Values from experiment

Experiments find that CaMg2Sb2 (P-3m1, Al2CaSi2 type, for Mg-Sb) has a bond length of 2.85 Å.